According to lab measurements, FeTe (β, for Te, 82 K) has a quadrupole splitting of 3 mm/s.
In the laboratory, Ca2Al2.2Fe0.8Si3O12(OH) (epidote, octahedral Fe3+, area fraction 0.08, for Fe, 298 K) shows a quadrupole splitting of 1.5 mm/s.
In the laboratory, ZnFe2O4 (Fd-3m, spinel, for Fe, 298 K) shows a quadrupole splitting of 0.35 mm/s.
In the laboratory, Rb2FeF5 (powder, for Fe, 77 K) shows a quadrupole splitting of 0.7 mm/s.
In the laboratory, Mg0.676Fe0.521Al1.773Ti0.018O4 (Fd-3m, spinel, Fe3+, larger-area doublet, for Fe, 295 K) shows a quadrupole splitting of 0.89 mm/s.
According to lab measurements, FeOOH (powder, β, paramagnetic; annealed at 453 K, for Fe, 298 K) has a quadrupole splitting of 0.74 mm/s.
In the laboratory, Be3Al2Si6O18 (beryl, dilute Fe2+ impurity, tetrahedral Be site, for Fe, 4 K) shows a quadrupole splitting of 1.5 mm/s.
In the laboratory, AuSb2 (for Au) shows a quadrupole splitting of 1.5 mm/s.
According to lab measurements, FeSO4(H2O) (szomolnokite, mineral in coal, for Fe, 298 K) has a quadrupole splitting of 2.7 mm/s.
According to lab measurements, RbFeF4 (for Fe, 80 K) has a quadrupole splitting of 1.7 mm/s.
According to lab measurements, KFeF4 (magnetically ordered state, from Zeeman lines, for Fe, 90 K) has a quadrupole splitting of 1.5 mm/s.
In the laboratory, Fe2SiO4 (Pnma, olivine, for Fe, 298 K) shows a quadrupole splitting of 2.8 mm/s.